Experimental results

formula & method & linear thermal expansion coefficient [10⁻⁶/K] \\
\hline
Ge (600 K) & experiment & 7.12 \\
Ca5(PO4)3(OH) (hydroxylapatite) & experiment & 12 \\
Au (mean from room temperature to between 100 and 390 C) & experiment & 14.2 \\
La0.99Sr0.01Nb0.99Al0.01O4 (C2/c, monoclinic fergusonite-type, average below the monoclinic-tetragonal transition; slightly oxygen-deficient (O4-delta)) & experiment & 12.8 \\
CaF2 (300 K) & experiment & 19.1 \\
Pu (γ, along c, 483 to 583 K) & experiment & 84.3 \\
Mn (α, 800 K) & experiment & 35.9 \\
Zr0.869Ti0.126Hf0.005 (polycrystal, cast alloy, 293 K) & experiment & 6.05 \\
SrZrO3 (perovskite, along a, 1123 to 1443 K) & experiment & 14.9 \\
WSi2 (ceramic, mean up to the upper temperature) & experiment & 8.3 \\
Mo2B5 (R-3m, Mo2B5 type) & experiment & 8.6 \\
Nb0.99Zr0.01 (well-annealed alloy, provisional values, 293 K) & experiment & 7 \\
LaCrO3 (rhombohedral, 513 to 1273 K) & experiment & 9.5 \\
CaF2 (293 to 573 K) & experiment & 23 \\
YAlO3 (perovskite, along b) & experiment & 10.8 \\
AlN (ceramic, 298 to 373 K) & experiment & 3.2 \\